Values from experiment

Task: give the experimental result for Be (mean over the range, 273 to 373 K).
Answer: heat capacity 17 J/(mol K)

Task: give the experimental result for BeO.
Answer: heat capacity 26 J/(mol K)

Task: give the experimental result for NaAlSi3O8 (low albite, presumably 298 K).
Answer: heat capacity 205 J/(mol K)

Task: give the experimental result for CaSiO3 (298 K).
Answer: heat capacity 86 J/(mol K)

Q: What heat capacity has been measured for Eu (298.15 K)?
A: 27 J/(mol K).

Q: What heat capacity has been measured for C60 (fullerene-C60, 298 K)?
A: 520 J/(mol K).

Q: What heat capacity has been measured for V2C (298 K)?
A: 59 J/(mol K).

Q: What heat capacity has been measured for MgCO3 (R-3c, magnesite, 298.15 K)?
A: 76 J/(mol K).

Task: give the experimental result for Re (mean over range, 273 to 373 K).
Answer: heat capacity 26 J/(mol K)

Q: What heat capacity has been measured for Rb2O (298.15 K)?
A: 74 J/(mol K).

Task: give the experimental result for As (298 K).
Answer: heat capacity 25 J/(mol K)

Q: What heat capacity has been measured for W (Im-3m, bcc)?
A: 26 J/(mol K).

Task: give the experimental result for Nb2O5 (298 K).
Answer: heat capacity 132 J/(mol K)

Task: give the experimental result for PbBr2 (298 K).
Answer: heat capacity 79 J/(mol K)

Task: give the experimental result for Th2S3 (Pnma, 298.15 K).
Answer: heat capacity 122 J/(mol K)

Task: give the experimental result for CuSO4(H2O)5 (chalcanthite, 298 K).
Answer: heat capacity 280 J/(mol K)

Q: What heat capacity has been measured for AgI (298.15 K)?
A: 54 J/(mol K).

Q: What heat capacity has been measured for Fe (mean over the range, 293 to 373 K)?
A: 25 J/(mol K).

Task: give the experimental result for Nb.
Answer: heat capacity 25 J/(mol K)

Task: give the experimental result for CdBr2 (298 K).
Answer: heat capacity 77 J/(mol K)

Task: give the experimental result for Cu2GeS3 (high-temperature form, 300 K).
Answer: heat capacity 151 J/(mol K)

Q: What heat capacity has been measured for Al2O3 (alundum, 298 K)?
A: 80 J/(mol K).

Q: What heat capacity has been measured for Ta2O5 (298 K)?
A: 135 J/(mol K).

Q: What heat capacity has been measured for Si (film, polycrystalline film (polysilicon))?
A: 20 J/(mol K).